Task: give the experimental result for Bi (mean over 0 to 100 C, 273 to 373 K).
Answer: heat capacity 25.1 J/(mol K)

Q: What heat capacity has been measured for Zn (mean over 0 to 100 C, 273 to 373 K)?
A: 25.2 J/(mol K).

Q: What heat capacity has been measured for PdTe (P63/mmc, kotulskite, 298.15 K)?
A: 51.3 J/(mol K).

Task: give the experimental result for Ta (mean over range, 287 to 373 K).
Answer: heat capacity 25 J/(mol K)